Experimental results

formula	ordered moment (experimental) [μB]
RbFeBr3 (P63cm, powder, triangular model, equal moments on all Fe, for Fe, 4.5 K)	1.6
CrSb (P63/mmc, NiAs type, for Cr)	3
CeCu2Si2 (A-type, slightly Cu-deficient; incommensurate spin-density-wave order; approximate, for Ce)	0.1
TmVO3 (distorted perovskite, for V, 4.2 K)	1.2
Mn2Sb (P4/nmm, Cu2Sb type, site M(I), for Mn)	2.1
CuO (approximate, for Cu)	0.6
TmCrO3 (Pnma, for Tm, 4.2 K)	0.8
DyFe3(BO3)4 (P3_121, for Dy, 1.5 K)	6.4